Values from experiment

Bi2Te2.5Se0.5 (total, p-type, conductivity 200 S/cm) | measured | thermal conductivity 1.19 W/(m K)
Cr (1033 K) | measured | thermal conductivity 67 W/(m K)
In (superconducting state; typical value, depends on purity and specimen size, 1 K) | measured | thermal conductivity 23 W/(m K)
Pb5Ge3O11 (298 K) | measured | thermal conductivity 0.763 W/(m K)
C (amorphous, 400 K) | measured | thermal conductivity 1.89 W/(m K)
KGd(WO4)2 (monoclinic, along [001], 300 K) | measured | thermal conductivity 3.4 W/(m K)
Sc (300 K) | measured | thermal conductivity 15.8 W/(m K)
BeO (polycrystal, pure, hot pressed, 366.5 K) | measured | thermal conductivity 180 W/(m K)
BeO (ceramic, ceramic of density 2.80 g/cm3, 298 K) | measured | thermal conductivity 159.1 W/(m K)
RuAl (Pm-3m, B2, 298 K) | measured | thermal conductivity 89 W/(m K)
Al2O3 (R-3c, sapphire) | measured | thermal conductivity 33 W/(m K)
Ti (200 K) | measured | thermal conductivity 26 W/(m K)